Values from experiment

Experiments find that NbN (film, on Si substrate) has a superconducting temperature of 8.3 K.
Experiments find that TlBa2(Ca0.8Y0.2)Cu2O7 (1212) has a superconducting temperature of 105 K.
Experiment gives SmFeAsO0.9F0.1 a superconducting temperature of 43 K.
Experiments find that GaZr2 (I4/mcm, C16) has a superconducting temperature of 0.38 K.